formula, source, unit cell
Ce2HfSe5 (orthorhombic), measured, "a = 11.886 Å, b = 7.654 Å, c = 8.429 Å"
"Y0.5Dy0.5Fe2O4 (R-3m, (1,1)-type)", measured, "a = 3.53 Å, c = 24.76 Å"
"Re (hcp, 293 K)", measured, "a = 2.761 Å, c = 4.458 Å"
Cs2NaBi(NO2)6 (J2_1 or related), measured, a = 11.15 Å
"Ni(OH)2 (P-3m1, powder, deuterated, Ni(OD)2)", measured, "a = 3.126 Å, c = 4.593 Å"
"Sr3Fe2O7 (I4/mmm, ceramic, n = 2 Ruddlesden-Popper, oxygen-deficient (7-delta), in air, 298 K)", measured, "a = 3.868 Å, c = 20.158 Å"
K3Ir(NO2)6 (J2_1 or related), measured, a = 10.58 Å
"Fe0.76Yb2.16S4 (Fd-3m, spinel, quenched sample)", measured, a = 10.69 Å
"Mn3O4 (I41/amd, α)", measured, "a = 5.75 Å, c = 9.42 Å"
"Ag2BaSnS4 (orthorhombic, alternative axis setting)", measured, "a = 7.127 Å, b = 8.117 Å, c = 6.859 Å"
Ce4Si3S12 (trigonal), measured, c = 7.994 Å
"W (Fm-3m, film, cubic close packed, evaporated on to cold surface)", measured, a = 4.17 Å